Values from experiment

Fe (δ (bcc), for Fe, 1701 to 1765 K) by measurement -> diffusion prefactor D0 2.01 cm²/s
Fe (for N, 748 to 898 K) by measurement -> diffusion prefactor D0 0.003 cm²/s
HfC (for Hf) by measurement -> diffusion prefactor D0 1.48e+08 cm²/s
Fe (Im-3m, α, paramagnetic, for Co, 1081 to 1157 K) by measurement -> diffusion prefactor D0 6.38 cm²/s
Fe (Fm-3m, fcc, above 1183 K, for Fe) by measurement -> diffusion prefactor D0 0.89 cm²/s
Si (for As, 1440 to 1667 K) by measurement -> diffusion prefactor D0 0.0655 cm²/s
Nb0.03U0.97 (γ, intrinsic diffusion in alloy, approximate, for U, 966 to 1298 K) by measurement -> diffusion prefactor D0 0.00382 cm²/s
Ni0.9209Mo0.0791 (for Co, 1323 to 1523 K) by measurement -> diffusion prefactor D0 0.21 cm²/s
GaAs (F-43m, zinc blende, for Li, 523 to 773 K) by measurement -> diffusion prefactor D0 0.53 cm²/s
Ti (Im-3m, bcc, iodide Ti, purity >99.9%, for Cr, 1199 to 1466 K) by measurement -> diffusion prefactor D0 0.01 cm²/s
KAlSi3O8 (C2/m, orthoclase, natural Or94 grains, cylindrical diffusion model, for Na, along ac plane, 773 to 1073 K) by measurement -> diffusion prefactor D0 8.92 cm²/s
Ge (effective, vacancy-controlled, low dislocation density, for Cu) by measurement -> diffusion prefactor D0 5.5 cm²/s
ZnS (sulphur pressure 0.5 atm, for S, 1013 to 1373 K) by measurement -> diffusion prefactor D0 8e-05 cm²/s
CdS (self-diffusion, Cd-rich side, at Cd pressure of 1 atm; scales as pressure^(2/3), for Cd, 973 to 1273 K) by measurement -> diffusion prefactor D0 7.29e-05 cm²/s
SiC (P63mc, 6H, fast component, along (001), for Be, 1973 to 2523 K) by measurement -> diffusion prefactor D0 0.3 cm²/s
CdS (for Cu, 673 to 823 K) by measurement -> diffusion prefactor D0 0.00084 cm²/s
Th (polycrystal, β, for Ni) by measurement -> diffusion prefactor D0 0.0004 cm²/s
NaCl (doped with 27 ppm SrCl2, for Na, 739 to 843 K) by measurement -> diffusion prefactor D0 3.5e-06 cm²/s
Ge (for Au, 1000 to 1200 K) by measurement -> diffusion prefactor D0 0.055 cm²/s
Ti (β, chemical diffusion, 0-10 at.% Zr, for Zr, 1173 to 1573 K) by measurement -> diffusion prefactor D0 0.018 cm²/s
Ge (for Zn) by measurement -> diffusion prefactor D0 5 cm²/s
ZnTe (in Te vapour, for Te, 1053 to 1223 K) by measurement -> diffusion prefactor D0 19000 cm²/s
Ca (for C, 823 to 1073 K) by measurement -> diffusion prefactor D0 3.2e-05 cm²/s
KCl (for H2O, 453 to 973 K) by measurement -> diffusion prefactor D0 62 cm²/s
W (polycrystal, for C, 373 to 673 K) by measurement -> diffusion prefactor D0 0.00315 cm²/s
Ce (γ, for Ce, 801 to 965 K) by measurement -> diffusion prefactor D0 0.55 cm²/s
Si (for Tl) by measurement -> diffusion prefactor D0 1.37 cm²/s
Co (for Co, 1300 to 1600 K) by measurement -> diffusion prefactor D0 0.2 cm²/s
Si (effective diffusivity of interstitial, kick-out mechanism, highly dislocated Si, for Au, 1223 to 1563 K) by measurement -> diffusion prefactor D0 0.46 cm²/s
Fe (bcc, for H) by measurement -> diffusion prefactor D0 0.0004 cm²/s
Ge (apparent diffusivity, dissociative mechanism, for Ni) by measurement -> diffusion prefactor D0 0.8 cm²/s
Si (intrinsic, singly negative vacancy term, for P) by measurement -> diffusion prefactor D0 4.44 cm²/s